Experimental results

| composition | elastic constant C12 [GPa], lab-measured |
|---|---|
| U (α-U) | 46 |
| GaP (F-43m, zincblende, 300 K) | 62 |
| LiNbO3 (trigonal, adiabatic, 298 K) | 54 |
| CuZn (beta-brass, 298 K) | 109.1 |
| Fe (α, 293 K) | 146.5 |
| Al (extrapolated to 0 K, 0 K) | 62.4 |
| NaCl (4 K) | 11.92 |
| Mo (cubic) | 174 |
| UPt3 (P63/mmc, hexagonal, 300 K) | 142.1 |
| BN (P63/mmc, hexagonal, pyrolytic) | 150 |
| NaBr (Fm-3m, NaCl type, adiabatic, 298 K) | 10.13 |
| Cu (Fm-3m, fcc, 298 K) | 122.5 |
| Ni (low reliability, 300 K) | 150 |
| InSb (cubic) | 36.5 |
| Au (fcc) | 158 |
| Si (Fd-3m, diamond) | 64.98 |
| Ag0.98Au0.02 (294 K) | 93.18 |
| Cr (cubic, adiabatic, 298 K) | 68 |
| Ge (Fd-3m, diamond) | 47.7 |
| LiBr (Fm-3m, rock salt) | 18.8 |
| Fe (ambient conditions, 298 K) | 135 |
| Nb (bcc) | 139 |
| NaAl11O17 (beta alumina) | 136 |
| Ag (298 K) | 92 |
| RbH2PO4 (I-42d, tetragonal, 293 K) | -5.49 |
| Ni (300 K) | 140 |
| SrO | 45 |
| RbH2PO4 | -6 |
| Te (P3121, trigonal, adiabatic) | 8.6 |
| Hg (R-3m, α-Hg, 83 K) | 28.9 |
| Cr (293 K) | 67.8 |
| Se (trigonal, 298 K) | 7.3 |